Li2SnS3 (monoclinic, for Li) was studied experimentally, and its activation energy of ionic conduction equals 0.59 eV. As measured, SiO2 (amorphous, film, thermal oxide, from mobile ion drift mobility, for Na) is found to have an activation energy of ionic conduction of 0.66 eV.